Laboratory data

NaNH2 (Fddd, shorter of two Na-NH2 distances, for Na-N) was studied experimentally, and its bond length equals 2.4 Å.

Cu2P2O7 (α, average, bridging O, for P-O) was studied experimentally, and its bond length equals 1.6 Å.

AsI3 (three short bonds, for As-I) was studied experimentally, and its bond length equals 2.6 Å.

As measured, CaMgSi2O6 (diopside, average over polyhedron, for Mg-O) is found to have a bond length of 2.1 Å.

GeO2 (quartz structure, tetrahedral site, for Ge-O) was studied experimentally, and its bond length equals 1.8 Å.

As measured, K3Mn(CN)6 (P21/c, MDO2 monoclinic, C(2)-N(2), for C-N) is found to have a bond length of 1.1 Å.

As measured, Ti2AlC (211 MAX phase, for Ti-Al, 400 K) is found to have a bond length of 2.9 Å.

As measured, SrSO4 (celestite, average over the 12 M-O bonds of the polyhedron, for Sr-O) is found to have a bond length of 2.8 Å.

Mg2SiO4 (Pnma, forsterite, Si-O(1), one bond, for Si-O) was studied experimentally, and its bond length equals 1.6 Å.

As measured, C (P63/mmc, graphite, within layer, for C-C, in the basal plane) is found to have a bond length of 1.4 Å.

YBa2Cu3O7 (Ba-O(4) apical oxygen distance, for Ba-O) was studied experimentally, and its bond length equals 2.7 Å.

As measured, Lu3Fe5O12 (Ia-3d, garnet, dodecahedral site, shorter of two distances, for Lu-O) is found to have a bond length of 2.3 Å.